## Ag2S (I, high-argentite, cubic, 873 K)
Experimental results
unit cell: a = 6.269 Å

## Fe16N2 (α″, body-centred tetragonal)
Experimental results
unit cell: a = 5.72 Å, c = 6.29 Å

## Ca0.993Zr1.304Ti1.700O7 (zirconolite)
Experimental results
unit cell: a = 12.445 Å, b = 7.288 Å, c = 11.487 Å

## Ni3Sn4 (Ni3Sn4 type, monoclinic)
Experimental results
unit cell: c = 5.217 Å

## Be4Si2O7(OH)2 (bertrandite)
Experimental results
unit cell: a = 8.733 Å, b = 15.31 Å, c = 4.56 Å

## YTiO3 (orthorhombic)
Experimental results
unit cell: a = 5.34 Å, b = 5.665 Å, c = 7.624 Å

## SrW0.5Co0.5O3 (perovskite, cubic, above 400 C)
Experimental results
unit cell: a = 7.904 Å

## Na7U6F31 (rhombohedral, hexagonal axes)
Experimental results
unit cell: a = 14.72 Å, c = 9.84 Å

## Pa (A26)
Experimental results
unit cell: a = 3.925 Å, c = 3.238 Å

## MoO2 (monoclinic, distorted rutile type)
Experimental results
unit cell: a = 5.608 Å, b = 4.842 Å, c = 5.517 Å

## BaFe0.9Y0.1O3 (Pm-3m, powder, cubic perovskite, oxygen-deficient (O3-δ), 298 K)
Experimental results
unit cell: a = 4.091 Å

## K2Ti(IO3)6 (R-3)
Experimental results
unit cell: a = 11.27 Å, c = 11.351 Å

## ZrFe1.8Al0.2 (Fd-3m, C15 (MgCu2 type), 293 K)
Experimental results
unit cell: a = 7.098 Å

## LiAlSiO4 (polycrystal, β-quartz solid solution)
Experimental results
unit cell: a = 5.21 Å, c = 11.13 Å

## TiB (B27, FeB type)
Experimental results
unit cell: a = 6.11 Å, b = 3.05 Å, c = 4.56 Å

## Cs2KFe(CN)6
Experimental results
unit cell: a = 11.14 Å, b = 8.131 Å, c = 7.66 Å